composition, source, density [g/cm³]
"CaAl2Si2O8 (anorthite, from specific gravity)", experimental, 2.7